In the laboratory, Al (at 400 nm, polished surface, 298 K) shows a reflectance of 91.8 %.
In the laboratory, Ag (film, at 9000 nm) shows a reflectance of 98.8 %.
In the laboratory, Ag3SbS3 (at 600 nm, pyrargyrite, minimum) shows a reflectance of 26 %.
According to lab measurements, CuCr2Se4 (Fd-3m, at 1000 nm, spinel, near-normal incidence, reflectivity minimum at 1.24 eV) has a reflectance of 24 %.
According to lab measurements, Ni3S4 (at 650 nm, polydymite) has a reflectance of 51.7 %.
In the laboratory, Au (at 589 nm) shows a reflectance of 85.1 %.
In the laboratory, Sb (at 6000 nm, polished, near-normal incidence) shows a reflectance of 70 %.
According to lab measurements, Au (at 600 nm, 583 K) has a reflectance of 90 %.
According to lab measurements, W (at 476.9 nm) has a reflectance of 48 %.
According to lab measurements, K2Cu3FeS4 (at 700 nm, murunskite, tetragonal) has a reflectance of 25.4 %.
In the laboratory, OsS2 (Pa-3, at 640 nm, erlichmanite (pyrite type), natural mineral with minor Rh and Ir) shows a reflectance of 41.2 %.
In the laboratory, Ag2HgS2 (P21/c, at 700 nm, imiterite, R2, higher of two polarised values) shows a reflectance of 29.4 %.